Laboratory data

| compound | monoclinic angle β [°], measured |
|---|---|
| ZrO2 (monoclinic, 777 K) | 99 |
| (UO2)(SO4)(H2O)3.5 (monoclinic C2/c) | 111 |
| Se (β-Se8 (monoclinic), P21/a setting, 293 K) | 94 |
| Co(NH4)2(PO3)4 | 101 |